Values from experiment

- SnO2 (P42/mnm, cassiterite, from X-ray cell): density (experimental) 6.995 g/cm³
- (CaSO4)2(H2O) (bassanite, from X-ray cell): density (experimental) 2.731 g/cm³
- Ca2B(OH)4(AsO4) (I-4, cahnite): density (experimental) 3.06 g/cm³
- SiP2O7 (P21/c, AIII, monoclinic, X-ray density): density (experimental) 3.046 g/cm³
- NiO (bunsenite, 299 K): density (experimental) 6.808 g/cm³
- Gd (hexagonal, 298 K): density (experimental) 7.89 g/cm³
- UO3 (α): density (experimental) 8.39 g/cm³
- BaH2 (273 K): density (experimental) 4.2 g/cm³
- ZrO2 (cubic): density (experimental) 6.29 g/cm³
- Fe(UO2)2(AsO4)2(H2O)8 (P4/nmm, meta-kahlerite, from X-ray cell): density (experimental) 3.83 g/cm³
- Pb5(AsO4)3Cl (mimetite): density (experimental) 7.1 g/cm³
- CuYbPbS3 (orthorhombic, calculated from X-ray cell): density (experimental) 7.033 g/cm³
- Ba0.9La0.13TiO3.095 (powder, perovskite, La-doped, cation-deficient): density (experimental) 5.98 g/cm³
- Fe3ZnMn(PO4)3(OH)2(H2O)9 (Pbcm, schoonerite, calculated from X-ray cell): density (experimental) 2.79 g/cm³
- MgCO3(H2O)5 (lansfordite, calculated from X-ray cell): density (experimental) 1.7 g/cm³
- Pb5(PO4)3Cl (P63/m, pyromorphite, specific gravity): density (experimental) 7 g/cm³
- CrAs (Pnma, B31 (MnP type)): density (experimental) 6.81 g/cm³
- Au (0 K): density (experimental) 19.488 g/cm³
- Mg (P63/mmc, hcp, 773 K): density (experimental) 1.676 g/cm³
- Be (hexagonal, theoretical (X-ray) density, 298 K): density (experimental) 1.848 g/cm³
- HgIn2Se4 (tetragonal, experimental density): density (experimental) 6.26 g/cm³
- Ir(NH3)5Cl3 (orthorhombic, 288.65 K): density (experimental) 2.68 g/cm³
- ReSi2 (I4/mmm, MoSi2 type (C11b)): density (experimental) 10.7 g/cm³
- Cu (solid at melting point, 1356 K): density (experimental) 8.29 g/cm³
- Mn3Al2(SiO4)3 (Ia-3d, garnet (spessartine), pure synthetic): density (experimental) 4.19 g/cm³
- Ti0.542W0.458C: density (experimental) 9.96 g/cm³
- Ag2S (acanthite/argentite): density (experimental) 7.248 g/cm³
- Sr3Al12Pr10Si18O18N36 (cubic, calculated from lattice parameter): density (experimental) 4.602 g/cm³
- HPO3: density (experimental) 2.2 g/cm³
- Ca2Mg5Si8O22(OH)2 (tremolite, natural, 298 K): density (experimental) 2.981 g/cm³
- AgBiTe2: density (experimental) 8.14 g/cm³
- SiO2 (stishovite, 298 K): density (experimental) 4.28 g/cm³